{"formula": "ZnS (nominal, over 0.4-20 um)", "source": "measured", "refractive index": 2.4}
{"formula": "TlV(SO4)2(H2O)12 (cubic alum, violet light)", "source": "measured", "refractive index": 1.5}
{"formula": "(NH4)2Ca(SO4)2(H2O)1 (at 589 nm, greatest principal value)", "source": "measured", "refractive index": 1.5}
{"formula": "InP (at 1060 nm)", "source": "measured", "refractive index": 3.4}
{"formula": "KCa4Si8O20F(H2O)8 (apophyllite, red light, in the basal plane)", "source": "measured", "refractive index": 1.5}
{"formula": "MgCO3(H2O)5 (at 589 nm, lansfordite, monoclinic, middle principal value)", "source": "measured", "refractive index": 1.5}
{"formula": "PbF2 (film, vapour-deposited film, visible light near 500 nm)", "source": "measured", "refractive index": 1.7}
{"formula": "GaP", "source": "measured", "refractive index": 3.4}
{"formula": "Mn3Al2(GeO4)3 (at 589 nm)", "source": "measured", "refractive index": 1.9}
{"formula": "Lu2O3 (at 589 nm, cubic)", "source": "measured", "refractive index": 1.9}
{"formula": "MgO (polycrystal, nominal value for infrared window)", "source": "measured", "refractive index": 1.6}
{"formula": "GdF3 (at 589 nm, middle principal value)", "source": "measured", "refractive index": 1.6}
{"formula": "Bi4(GeO4)3 (at 589 nm)", "source": "measured", "refractive index": 2.1}
{"formula": "Ti (at 632.8 nm)", "source": "measured", "refractive index": 3.2}
{"formula": "SiC (F-43m, at 671 nm, β (zincblende), lithium light)", "source": "measured", "refractive index": 2.6}
{"formula": "GaAs (F-43m, sphalerite, far infrared, below TO phonon (static), 298 K)", "source": "measured", "refractive index": 3.6}